Values from experiment

Q: What core-level binding energy has been measured for Pr2O3 (3d5/2, for Pr)?
A: 932.3 eV.

Q: What core-level binding energy has been measured for Cs2SnI6 (Fm-3m, film, 3d3/2, for I)?
A: 631.2 eV.

Task: give the experimental result for Zn (3s, for Zn).
Answer: core-level binding energy 137 eV

Task: give the experimental result for SiO2 (film, 1s, fitted subpeak in mixed tribofilm, for O).
Answer: core-level binding energy 532.3 eV

Q: What core-level binding energy has been measured for MgO (2s, for Mg)?
A: 90 eV.

Task: give the experimental result for Al2O3 (Al 2p, for Al).
Answer: core-level binding energy 74.5 eV

Q: What core-level binding energy has been measured for Sc (2p3/2, for Sc)?
A: 400 eV.

Q: What core-level binding energy has been measured for V2O5 (film, 1s, for O)?
A: 529.8 eV.

Q: What core-level binding energy has been measured for Zr (3d3/2, for Zr)?
A: 181.2 eV.

Task: give the experimental result for In (4d5/2, for In).
Answer: core-level binding energy 16.9 eV

Q: What core-level binding energy has been measured for Tm (4d5/2, for Tm)?
A: 176 eV.

Task: give the experimental result for NaPdF4 (1s, first of two components, for F).
Answer: core-level binding energy 685.2 eV